SbSBr exhibits a forbidden gap of approximately 2.22 eV.

SbSI has a forbidden gap of 1.84 eV.